Values from experiment

formula	heat capacity (experimental) [J/(mol K)]
Bi (298 K)	25.6
Hf (298 K)	25.8
Ti5O9 (298 K)	275.91
Si (Fd-3m, diamond, 300 K)	19.7
MgO (300 K)	37.38
SiC (sample 96.5 wt% SiC, 2.5 wt% Si, 303.15 K)	27.4
CdGa2O4 (298 K)	138.5
FeSO4(H2O)7 (polycrystal, 299.37 K)	396.1
Ir (273 to 373 K)	25.8
C (Fd-3m, diamond, 300 K)	6.22
Ca(OH)2 (298 K)	87.5
Al2O3	72.5
Au (mean value from 0 C)	25.5
Cu2O (293 K)	63
PbF2 (mean over the temperature range, 273 to 307 K)	74.04
CaSiO3 (wollastonite, 273 K)	78
FeAl2O4 (powder, 298 K)	123
Sb2S3 (298 K)	121
FeCl3 (298 K)	94.9
K3AlF6	221.66
In2Se3	126
Nb	24
W (298 K)	24.79
RbI (298 K)	52.3